Values from experiment

## K2CuCl4(H2O)2 (2 short Cu-Cl bonds, for Cu-Cl)
Experimental results
bond length: 2.3 Å

## USi2 (α, for Si-Si)
Experimental results
bond length: 2.3 Å

## Am (to 6 neighbours in same close-packed layer, for Am-Am, 298 K)
Experimental results
bond length: 3.5 Å

## FePb4Sb6S14 (jamesonite, shortest bond at Sb(III) site, for Sb-S)
Experimental results
bond length: 2.4 Å

## Ti2Nb6Cl14O4 (mean within Nb6 cluster, for Nb-Nb)
Experimental results
bond length: 2.9 Å

## ZnO (film, three equivalent off-axis bonds, for Zn-O)
Experimental results
bond length: 2 Å

## CdS (P63mc, wurtzite, to the one neighbour along the axis, for Cd-S, along c)
Experimental results
bond length: 2.5 Å

## AlP (from lattice constant, for Al-P)
Experimental results
bond length: 2.4 Å